Laboratory data

Cr (Im-3m, A2) | measured | thermal conductivity 90 W/(m K)